Values from experiment

TlFe(SO4)2(H2O)12 (relative to Fe metal, for Fe, 220 K) | measured | isomer shift 0.41 mm/s
PtO (relative to 195Au/Pt source, for Pt) | measured | isomer shift -0.34 mm/s
Mo (dilute 57Fe impurity in host metal, relative to metallic iron, for Fe, 298 K) | measured | isomer shift 0.049 mm/s
SnTe (against beta-TeO3 source, for Te) | measured | isomer shift 1.2 mm/s
Fe2O3 (hematite, against alpha-Fe, for Fe, 298 K) | measured | isomer shift 0.38 mm/s
SnCl2 (relative to CaSnO3 at RT, for Sn, 76 K) | measured | isomer shift 4.07 mm/s
FeN0.111 (austenite (fcc), vs α-Fe at RT; Fe with 1 N in first shell, none in second; ordered-structure fit, for Fe) | measured | isomer shift 0.2 mm/s
Fe0.921C0.079 (martensite, against α-Fe; Fe nearest neighbour to tetrahedral C, for Fe, 77 K) | measured | isomer shift 0.12 mm/s
KFeF4 (amorphous, mean, vapour-deposited, relative to metallic iron at 300 K, for Fe, 298 K) | measured | isomer shift 0.44 mm/s
AuCl (relative to Au in Pt, for Au, 4.2 K) | measured | isomer shift -1.42 mm/s
IrF5 (relative to Ir metal, for Ir, 4.2 K) | measured | isomer shift 0.06 mm/s
FeF3 (Fd-3m, pyrochlore, relative to metallic iron at 300 K, for Fe) | measured | isomer shift 0.48 mm/s
FeSi (ε, relative to alpha-Fe, for Fe) | measured | isomer shift 0.26 mm/s
Fe2O3 (against 310 stainless steel, for Fe, 298 K) | measured | isomer shift 0.47 mm/s
FeS2 (relative to metallic iron, for Fe) | measured | isomer shift 0.28 mm/s
Mg1.678Fe0.273Mn0.016Ca0.021Ti0.001Cr0.018Si1.982Al0.012O6 (orthopyroxene, relative to alpha iron, Fe2+ at M1 site, for Fe, 300 K) | measured | isomer shift 1.24 mm/s